Laboratory data

In the laboratory, Ti3AlC2 (MAX phase) shows a bulk modulus of 156 GPa. In the laboratory, PbTe (6-coordinated) shows a bulk modulus of 38.9 GPa. According to lab measurements, ZnAl2O4 (Fd-3m, powder, spinel, isothermal, third-order Birch-Murnaghan fit, 298 K) has a bulk modulus of 204 GPa. In the laboratory, Fe (cubic, from single-crystal elastic constants, 293 K) shows a bulk modulus of 173.1 GPa. In the laboratory, RbCl (Fm-3m, rock salt, isothermal, from single-crystal elastic constants, 300 K) shows a bulk modulus of 15.44 GPa. According to lab measurements, MgSiO3 (Pnma, bridgmanite, Birch-Murnaghan fit, K0' = 3.8) has a bulk modulus of 256 GPa. According to lab measurements, Bi (293 K) has a bulk modulus of 31.3 GPa. According to lab measurements, CsCl (Pm-3m, CsCl type, adiabatic, 700 K) has a bulk modulus of 13.6 GPa. In the laboratory, Cu (copper, adiabatic, 298 K) shows a bulk modulus of 137.3 GPa. In the laboratory, Ru (P63/mmc, hcp) shows a bulk modulus of 303 GPa. According to lab measurements, NaCl (Fm-3m, rock salt, isothermal, 300 K) has a bulk modulus of 23.88 GPa. According to lab measurements, CaSO4 (anhydrite) has a bulk modulus of 54 GPa. In the laboratory, K0.98Na0.02AlSi3O8 (sanidine, isothermal, K' fixed at 4) shows a bulk modulus of 57.2 GPa. In the laboratory, MgCO3 (R-3c, magnesite, adiabatic, 298 K) shows a bulk modulus of 114 GPa. According to lab measurements, BaFe1.39Cr0.61As2 (tetragonal, Birch-Murnaghan fit with B0' = 4.0, 298 K) has a bulk modulus of 57.2 GPa. According to lab measurements, Mg2SiO4 (wadsleyite (beta), isothermal, anhydrous) has a bulk modulus of 174 GPa. According to lab measurements, KCl (from single-crystal elastic constants, 140 K) has a bulk modulus of 19 GPa. According to lab measurements, Be3Al2Si6O18 (beryl, adiabatic, 298 K) has a bulk modulus of 181 GPa. In the laboratory, CsI (Pm-3m, CsCl structure, adiabatic, 298 K) shows a bulk modulus of 12.8 GPa. According to lab measurements, N2 (solid) has a bulk modulus of 1.9 GPa. According to lab measurements, Al2SiO5 (Pnma, sillimanite, 300 K) has a bulk modulus of 171 GPa. According to lab measurements, EuTe (298 K) has a bulk modulus of 40 GPa. In the laboratory, Ti (P63/mmc, polycrystal, hcp) shows a bulk modulus of 107 GPa. In the laboratory, Sn (Im-3m, bcc, high-pressure phase, extrapolated to zero pressure) shows a bulk modulus of 76.4 GPa.